Some typical values of the band gap are 0 eV for NbPRh and 0 eV for Nb₃Tl.